Experimental results

## RhGe1.5S1.5 (skutterudite, pseudocubic cell)
Experimental results
unit cell: a = 8.275 Å

## Gd0.6Ca0.4Ba1.6Sr0.4Cu3O6.07 (polycrystal, tetragonal RE-123 structure)
Experimental results
unit cell: a = 3.872 Å, c = 11.699 Å

## Fe3B (low-temperature, tetragonal)
Experimental results
unit cell: a = 8.648 Å, c = 4.314 Å

## LiH (Fm-3m, rock salt)
Experimental results
unit cell: a = 4.1 Å

## Pd5Sb3 (P63/mmc, NiAs type)
Experimental results
unit cell: a = 4.45 Å

## Na4(SO4)1.39(CO3)0.61 (burkeite)
Experimental results
unit cell: a = 5.17 Å, b = 9.217 Å, c = 7.058 Å

## HoB12 (cubic dodecaboride)
Experimental results
unit cell: a = 7.492 Å

## Pb3Fe2WO9 (Pm-3m, cubic perovskite, simple perovskite cell with one ABO3 unit)
Experimental results
unit cell: a = 3.98 Å

## Bi2Sr3Fe2O9 (oxygen excess y not specified (O9+y); commensurate modulated supercell, B222 setting)
Experimental results
unit cell: a = 27.245 Å, b = 5.426 Å, c = 31.696 Å

## (NPBr2)3
Experimental results
unit cell: a = 14.38 Å

## PdSn (MnP type)
Experimental results
unit cell: a = 6.32 Å, b = 6.13 Å, c = 3.87 Å

## NaAlSi3O8 (low albite, triclinic, C-1 setting, 300 K)
Experimental results
unit cell: a = 8.14 Å, b = 12.79 Å, c = 7.16 Å

## SmZn3 (powder, YZn3 type)
Experimental results
unit cell: a = 6.725 Å, b = 4.489 Å, c = 10.199 Å

## PuAs
Experimental results
unit cell: a = 5.86 Å

## Pd68Sn10Te21 (orthorhombic)
Experimental results
unit cell: a = 19.373 Å, b = 10.391 Å, c = 6.289 Å

## Tl3Ir(NO2)6 (J2_1 or related)
Experimental results
unit cell: a = 10.73 Å

## SeSn (cF8)
Experimental results
unit cell: a = 6.02 Å

## CrN (Fm-3m, powder, rock salt (B1), varies with formation temperature)
Experimental results
unit cell: a = 4.148 Å

## AlCo (Pm-3m, β)
Experimental results
unit cell: a = 2.854 Å

## Sm1.133Fe4B4 (Fe-B sublattice subcell of composite structure, 298 K)
Experimental results
unit cell: c = 3.9 Å

## Al(OH)3 (P-31m, bayerite)
Experimental results
unit cell: a = 5.047 Å, c = 4.73 Å

## KHgSbSe3 (orthorhombic)
Experimental results
unit cell: a = 19.482 Å, b = 8.523 Å, c = 9.83 Å

## Cu5Si (beta-Mn type (A13))
Experimental results
unit cell: a = 6.21 Å

## Ho (P63/mmc, hcp, 293 K)
Experimental results
unit cell: a = 3.576 Å, c = 5.617 Å

## HgTe (zincblende, 298 K)
Experimental results
unit cell: a = 6.462 Å

## Cu3(AsO4)2 (lammerite)
Experimental results
unit cell: a = 5.079 Å, b = 11.611 Å, c = 5.394 Å

## Cu3.12Pb0.12Bi2.88S5I2 (orthorhombic)
Experimental results
unit cell: a = 13.236 Å, b = 23.63 Å, c = 4.01 Å

## Mn1.5Fe0.5PO4(OH) (triploidite)
Experimental results
unit cell: a = 12.366 Å, b = 13.276 Å, c = 9.943 Å

## S (γ (monoclinic S8))
Experimental results
unit cell: b = 13.05 Å, c = 8.23 Å

## MgSiO3 (perovskite, 300 K)
Experimental results
unit cell: a = 4.78 Å

## Ti50Ni25Cu25 (Pm-3m, polycrystal, B2, high-temperature austenite phase, melt-spun annealed ribbon)
Experimental results
unit cell: a = 3.041 Å

## IrAl (Pm-3m, CsCl type)
Experimental results
unit cell: a = 2.983 Å